Experimental results

By experiment, one obtains for AgCd (298 K) a formation enthalpy of -10.9 kJ/mol.
Measurements on Na2O2 (298 K) yield a formation enthalpy of -509.5 kJ/mol.
Measurements on Mg(NO3)2(H2O)6 (298 K) yield a formation enthalpy of -2611 kJ/mol.
Measurements on TiCl3 (trigonal) yield a formation enthalpy of -732 kJ/mol.
Measurements on CaC2 (I4/mmm, tetragonal C11, 298 K) yield a formation enthalpy of -62.7 kJ/mol.
By experiment, one obtains for NiTe (hexagonal, 298 K) a formation enthalpy of -35.6 kJ/mol.
By experiment, one obtains for SnCl2 a formation enthalpy of -336 kJ/mol.
By experiment, one obtains for Sb2(SO4)3 (P21/c, 298 K) a formation enthalpy of -2402.5 kJ/mol.
Measurements on Cu3(CO3)2(OH)2 (P21/c, azurite, 298 K) yield a formation enthalpy of -1632 kJ/mol.
Measurements on SrI2(H2O)2 yield a formation enthalpy of -1182.4 kJ/mol.
By experiment, one obtains for Sb2Se3 (298 K) a formation enthalpy of -127.7 kJ/mol.
Measurements on BaCl2(H2O) (298 K) yield a formation enthalpy of -1161 kJ/mol.
Measurements on CaC2 yield a formation enthalpy of -62.78 kJ/mol.
By experiment, one obtains for BiF3 (298 K) a formation enthalpy of -887 kJ/mol.
Measurements on LiBr (cubic, 298 K) yield a formation enthalpy of -351 kJ/mol.
By experiment, one obtains for RbH a formation enthalpy of -54.3 kJ/mol.